{"formula": "Fe0.887Si0.113 (polycrystal, for Fe, 1073 to 1573 K)", "source": "lab-measured", "diffusion prefactor D0 [cm²/s]": 1.11}
{"formula": "Li3NiMnCoO6 (hexagonal layered, tracer diffusion, single joint fit to LixCoO2 and LixNi1/3Mn1/3Co1/3O2, x = 0.65-1, for Li)", "source": "lab-measured", "diffusion prefactor D0 [cm²/s]": 3.1e-05}
{"formula": "Si (interstitial Ag, dislocation-free Si, for Ag)", "source": "lab-measured", "diffusion prefactor D0 [cm²/s]": 0.6}
{"formula": "Hf (α, for Hf, in the basal plane, 1493 to 1883 K)", "source": "lab-measured", "diffusion prefactor D0 [cm²/s]": 0.28}
{"formula": "Mo (lattice self-diffusion, for Mo)", "source": "lab-measured", "diffusion prefactor D0 [cm²/s]": 0.126}
{"formula": "Th (polycrystal, β, for Co)", "source": "lab-measured", "diffusion prefactor D0 [cm²/s]": 0.004}
{"formula": "Ni0.887Cr0.111Mn0.002 (for Cr, 1373 to 1533 K)", "source": "lab-measured", "diffusion prefactor D0 [cm²/s]": 1.4}
{"formula": "CaO (for Ca, 1273 to 1673 K)", "source": "lab-measured", "diffusion prefactor D0 [cm²/s]": 3.08e-08}
{"formula": "Fe (γ, for Ni, 1223 to 1673 K)", "source": "lab-measured", "diffusion prefactor D0 [cm²/s]": 0.016}
{"formula": "La (β (fcc), for La)", "source": "lab-measured", "diffusion prefactor D0 [cm²/s]": 1.5}
{"formula": "SiO2 (amorphous, isotope Ne-22, for Ne, 713 to 1258 K)", "source": "lab-measured", "diffusion prefactor D0 [cm²/s]": 0.000208}
{"formula": "Al (interdiffusion, 0-0.5 at.% Si, for Si, 753 to 893 K)", "source": "lab-measured", "diffusion prefactor D0 [cm²/s]": 2.02}
{"formula": "Fe (Im-3m, α, non-magnetic (paramagnetic) α-iron, for Mo)", "source": "lab-measured", "diffusion prefactor D0 [cm²/s]": 10}
{"formula": "Al (for Co, 724 to 930 K)", "source": "lab-measured", "diffusion prefactor D0 [cm²/s]": 506}
{"formula": "Fe0.879Si0.121 (polycrystal, for Fe, 1073 to 1373 K)", "source": "lab-measured", "diffusion prefactor D0 [cm²/s]": 0.8}
{"formula": "Au (Fm-3m, fcc, self-diffusion, for Au)", "source": "lab-measured", "diffusion prefactor D0 [cm²/s]": 0.09}
{"formula": "Co (polycrystal, ferromagnetic region, for Co, 1045 to 1321 K)", "source": "lab-measured", "diffusion prefactor D0 [cm²/s]": 0.5}
{"formula": "Mo (Im-3m, bcc, for Mo)", "source": "lab-measured", "diffusion prefactor D0 [cm²/s]": 1.8}
{"formula": "Ni (below 1 at.% Mg, for Mg, 1323 to 1573 K)", "source": "lab-measured", "diffusion prefactor D0 [cm²/s]": 0.44}
{"formula": "Co0.772Ti0.228 (polycrystal, Co3Ti, for Co, 1074 to 1323 K)", "source": "lab-measured", "diffusion prefactor D0 [cm²/s]": 0.012}
{"formula": "Fe (α, for N, 253 to 323 K)", "source": "lab-measured", "diffusion prefactor D0 [cm²/s]": 0.003}
{"formula": "Al2O3 (polycrystal, for S, 1273 to 1473 K)", "source": "lab-measured", "diffusion prefactor D0 [cm²/s]": 4.8e-07}
{"formula": "Fe0.778Cr0.222 (for Fe, 1273 to 1473 K)", "source": "lab-measured", "diffusion prefactor D0 [cm²/s]": 0.115}
{"formula": "Fe (γ, for Ti, 1348 to 1498 K)", "source": "lab-measured", "diffusion prefactor D0 [cm²/s]": 0.15}
{"formula": "Cu0.9Zn0.1 (α, chemical interdiffusion coefficient, for Zn)", "source": "lab-measured", "diffusion prefactor D0 [cm²/s]": 0.083}
{"formula": "Fe (α and δ, dilute solution, for Co, 1073 to 1773 K)", "source": "lab-measured", "diffusion prefactor D0 [cm²/s]": 6.6}
{"formula": "InAs (F-43m, zincblende, for Cu)", "source": "lab-measured", "diffusion prefactor D0 [cm²/s]": 0.0036}
{"formula": "Co (polycrystal, for Fe, 1377 to 1576 K)", "source": "lab-measured", "diffusion prefactor D0 [cm²/s]": 0.21}
{"formula": "Cu0.735Zn0.265 (for Cu, 1068 to 1163 K)", "source": "lab-measured", "diffusion prefactor D0 [cm²/s]": 0.85}
{"formula": "Ni (for H, 573 to 1073 K)", "source": "lab-measured", "diffusion prefactor D0 [cm²/s]": 0.00743}
{"formula": "Ag (fcc, for Hg)", "source": "lab-measured", "diffusion prefactor D0 [cm²/s]": 0.079}
{"formula": "Ag (for Kr, 773 to 1073 K)", "source": "lab-measured", "diffusion prefactor D0 [cm²/s]": 1.05}